## Yb0.35Co4Sb12 (polycrystal, skutterudite, n-type, nanograined bulk)
Measured results
Young's modulus: 136.9 GPa